Values from experiment

Experiments find that PbI2 (along c, 543 to 673 K) has an activation energy of ionic conduction of 1.24 eV. Experiments find that La0.15Na0.30Li0.25NbO3 (perovskite, nominal composition, for Li) has an activation energy of ionic conduction of 0.48 eV. Experiment gives Na2Zn2TeO6 (ceramic, for Na) an activation energy of ionic conduction of 0.331 eV. Experiment gives (Mg0.91Fe0.09)2SiO4 (olivine, high-temperature term of two-exponential fit, oxygen partial pressure 1e-4 Pa, natural sample, for Mg, 1000 to 1770 K) an activation energy of ionic conduction of 4.2 eV. Experiment gives (Na2O)1.25(Al2O3)11 (beta alumina, excess soda compensated by interstitials, from log(sigma T) vs 1/T, for Na) an activation energy of ionic conduction of 0.16 eV. Experiments find that LiFePO4F (for Li) has an activation energy of ionic conduction of 0.99 eV. Experiments find that LiF (613 to 813 K) has an activation energy of ionic conduction of 0.7 eV. Experiment gives NH4H2PO4 (undoped, for H) an activation energy of ionic conduction of 0.61 eV. Experiment gives KBr (833 to 953 K) an activation energy of ionic conduction of 1.97 eV. Experiments find that LiI (polycrystal, 303 to 423 K) has an activation energy of ionic conduction of 0.36 eV. Experiments find that Ag2S (β, above 177 C, for Ag) has an activation energy of ionic conduction of 0.05 eV. Experiments find that La0.9Sr0.1Ga0.8Mg0.2O2.85 (for O) has an activation energy of ionic conduction of 1.13 eV. Experiments find that NH4ClO4 (solid) has an activation energy of ionic conduction of 1.4 eV. Experiment gives (ZrO2)0.89(Sc2O3)0.10(CeO2)0.01 (ceramic, approximate value, >98% dense, for O) an activation energy of ionic conduction of 0.7 eV. Experiments find that NaCl (extrinsic, associated range, Ca impurities, for Na) has an activation energy of ionic conduction of 0.88 eV. Experiment gives Li14Zn(GeO4)4 (ceramic, Lisicon, for Li) an activation energy of ionic conduction of 0.4 eV.